## P4O10 (orthorhombic, 298 K)
Experimental results
formation enthalpy: -3041 kJ/mol

## Ni3Sn4 (298 K)
Experimental results
formation enthalpy: -168 kJ/mol

## Ni3(AsO4)2 (298.15 K)
Experimental results
formation enthalpy: -1849.3 kJ/mol

## Mn2O3 (298 K)
Experimental results
formation enthalpy: -960 kJ/mol

## Cr7C3
Experimental results
formation enthalpy: -190.5 kJ/mol

## KAg(CN)2
Experimental results
formation enthalpy: -16 kJ/mol

## Mn3O4 (hausmannite, 298.15 K)
Experimental results
formation enthalpy: -1384.5 kJ/mol

## PbWO4 (298 K)
Experimental results
formation enthalpy: -1121 kJ/mol

## NbCl4 (orthorhombic, 298 K)
Experimental results
formation enthalpy: -694.5 kJ/mol

## TiO (Fm-3m, cubic NaCl type, 298 K)
Experimental results
formation enthalpy: -520 kJ/mol

## UP2O7 (powder, 298.15 K)
Experimental results
formation enthalpy: -2852 kJ/mol

## (NH4)2Cr2O7 (C2/c, 298 K)
Experimental results
formation enthalpy: -1790 kJ/mol

## NaAl(SO4)2(H2O)12 (cubic, 298 K)
Experimental results
formation enthalpy: -5983 kJ/mol

## Sb4O6 (298 K)
Experimental results
formation enthalpy: -1408 kJ/mol

## InN (P63mc, wurtzite)
Experimental results
formation enthalpy: -19.3 kJ/mol

## GdRh (298 K)
Experimental results
formation enthalpy: -140 kJ/mol

## NiAl (β-brass type, 298 K)
Experimental results
formation enthalpy: -118 kJ/mol

## Ta3Si (298 K)
Experimental results
formation enthalpy: -154 kJ/mol

## BiAsO4 (298.15 K)
Experimental results
formation enthalpy: -795.21 kJ/mol

## FeSO4 (recommended value, 298.15 K)
Experimental results
formation enthalpy: -928.85 kJ/mol

## Mg2Pb (derived from thermodynamic data, 298 K)
Experimental results
formation enthalpy: -49.8 kJ/mol

## Al(OH)3 (gibbsite, 298 K)
Experimental results
formation enthalpy: -1282 kJ/mol

## NbO (NaCl type with ordered vacancies, 298.15 K)
Experimental results
formation enthalpy: -419.66 kJ/mol

## AgF2 (298 K)
Experimental results
formation enthalpy: -347.3 kJ/mol

## Al2O3 (κ, 298 K)
Experimental results
formation enthalpy: -1666.5 kJ/mol

## Ag9GaSe6 (298 K)
Experimental results
formation enthalpy: -413.1 kJ/mol

## Sr3N2 (298 K)
Experimental results
formation enthalpy: -393 kJ/mol

## ZnO (298.15 K)
Experimental results
formation enthalpy: -346.28 kJ/mol

## ZnO (298.15 K)
Experimental results
formation enthalpy: -350.46 kJ/mol

## NaIO2F2 (298 K)
Experimental results
formation enthalpy: -848.7 kJ/mol

## ScF3
Experimental results
formation enthalpy: -1612 kJ/mol

## Bi(NO3)3(H2O)5 (triclinic, 298 K)
Experimental results
formation enthalpy: -2002.9 kJ/mol